Values from experiment

When Cr73Os27 (Pm-3n, A15) is measured, the superconducting temperature is 4.7 K.
Researchers measured La0.8Rh4P12 (Im-3, filled skutterudite) and found that its superconducting temperature is 14.9 K.
When HgBa2CuO4 (optimal doping) is measured, the superconducting temperature is 95 K.
When TaSe2 (2H) is measured, the superconducting temperature is 0.2 K.
Researchers measured Ga (film, thin film, value depends on deposition temperature) and found that its superconducting temperature is 8.4 K.
When Mo6S8 (R-3, Chevrel phase, rhombohedral) is measured, the superconducting temperature is 1.8 K.
Researchers measured Ti0.5V0.5 and found that its superconducting temperature is 6.09 K.
When PdH0.89 is measured, the superconducting temperature is 3.1 K.